Reported measurements

compound & method & electron mass [m_e] \\
\hline
Ga0.47In0.53As (band-edge, corrected for non-parabolicity and polaron, from GaAs-like phonon series, 97 K) & experiment & 0.04 \\
HgS (F-43m, sphalerite) & experiment & 0.045 \\
CdTe (zincblende, density-of-states) & experiment & 0.1 \\
Ga2O3 (β, isotropic, no detectable anisotropy, n-type, 300 K) & experiment & 0.28 \\
SiC (F-43m, 3C, density-of-states, one valley) & experiment & 0.35 \\
Ba8Cu4.98Si5.88Ge34.76Sn0.18 (Pm-3n, polycrystal, 1.2e+20 carriers per cm³, type-I clathrate, n-type, derived from transport measurements, 300 K) & experiment & 1.5 \\
CdSb (orthorhombic, transverse) & experiment & 0.16 \\
Si (298 K) & experiment & 0.26 \\
Ge (averaged value) & experiment & 0.55 \\
InP (300 K) & experiment & 0.075 \\
InAs (4 K) & experiment & 0.023 \\
Si (transverse, 4.2 K) & experiment & 0.19 \\
CdSnP2 (I-42d, chalcopyrite, 300 K) & experiment & 0.036 \\
InAs0.09Sb0.91 (polycrystal, 6.5e+16 carriers per cm³, 300 K) & experiment & 0.011 \\
InAs (4.2 K) & experiment & 0.024 \\
ZnS (F-43m, zinc blende) & experiment & 0.31 \\